Measured properties

Si (low-temperature data where available) was studied experimentally, and its band gap equals 1.17 eV.

Cs2ZnGe3Te8 (orthorhombic) was studied experimentally, and its band gap equals 1.07 eV.